GeO2 (O 1s, average of database entries, for O) | measured | core-level binding energy 532.1 eV